Values from experiment

When Ga2O3 (film, 9.6e+15 carriers per cm³, β, donor, thermal activation energy, falls with doping, for Si) is measured, the defect level below the conduction band is 45.6 meV. When CuInSe2 (I-42d, chalcopyrite, donor, for In on Cu antisite) is measured, the defect level below the conduction band is 20 meV.